## CsI (at 1000 nm, 293 K)
Experimental results
refractive index: 1.7572

## CeO2 (film, visible, wavelength not stated; laser-assisted deposition)
Experimental results
refractive index: 2

## SeCl4 (at 589 nm, cubic)
Experimental results
refractive index: 1.807

## Si3N4 (amorphous, film, PECVD at 300 C, hydrogenated)
Experimental results
refractive index: 2.02

## Al2SiO5 (Pnnm, at 589 nm, andalusite, middle principal value)
Experimental results
refractive index: 1.638

## Na2ZrSi4O11 (at 589 nm, vlasovite, greatest principal value)
Experimental results
refractive index: 1.628

## CuO (at 589 nm, middle principal value)
Experimental results
refractive index: 2.84

## PbCrO4 (at 671 nm, crocoite, middle principal value)
Experimental results
refractive index: 2.37

## Zn2Mn4O8(H2O) (at 589 nm, hydrohetaerolite, in the basal plane)
Experimental results
refractive index: 2.26

## NaF (at 1064 nm)
Experimental results
refractive index: 1.321

## Al2Si6Be3O18 (P6/mcc, at 589 nm, beryl, along c)
Experimental results
refractive index: 1.562

## ZnSiF6(H2O)6 (at 589 nm, along c, 298 K)
Experimental results
refractive index: 1.3956

## KB5O8(H2O)4 (at 400 nm, least principal value)
Experimental results
refractive index: 1.432

## NaF (at 589 nm, villiaumite)
Experimental results
refractive index: 1.3

## CsI (at 10000 nm, cubic, 298 K)
Experimental results
refractive index: 1.7396

## Na2HPO4(H2O)12 (at 589 nm, least principal value, 298 K)
Experimental results
refractive index: 1.432

## CoCl2(H2O)2 (C2/m, at 589 nm, least principal value)
Experimental results
refractive index: 1.625

## Ca3Cr2Si3O12 (Ia-3d, at 589 nm, uvarovite garnet, natural mineral)
Experimental results
refractive index: 1.86

## AgGaSe2 (I-42d, at 5300 nm, chalcopyrite, along c)
Experimental results
refractive index: 2.581

## BaF2 (at 800 nm)
Experimental results
refractive index: 1.47

## Cu3Ba(VO4)2(OH)2 (at 589 nm, vesignieite, least principal value)
Experimental results
refractive index: 2.04

## HNaNH4AsO4(H2O)4 (at 589 nm, least principal value)
Experimental results
refractive index: 1.4649

## Na6Mn2(CO3)4SO4 (at 589 nm)
Experimental results
refractive index: 1.544

## BaBe2Si2O7 (Pna21, at 589 nm, barylite, natural, Langban, middle principal value)
Experimental results
refractive index: 1.696

## K2La(NO3)5(H2O)2 (at 647.6 nm, greatest principal value)
Experimental results
refractive index: 1.5601

## Cu (at 231 nm)
Experimental results
refractive index: 1.39

## Mn7(VO4)2(OH)8 (at 589 nm, greatest principal value)
Experimental results
refractive index: 1.77

## Si (at 1000 nm, approximate)
Experimental results
refractive index: 3.5

## Pd2Si (at 399.9 nm, hexagonal, along c)
Experimental results
refractive index: 1.815

## Ca10(PO4)6(OH)2 (at 589 nm, hydroxyapatite, synthetic, along c)
Experimental results
refractive index: 1.647

## Dy2O3 (at 589 nm, B)
Experimental results
refractive index: 2.035

## Ag (at 633 nm)
Experimental results
refractive index: 0.14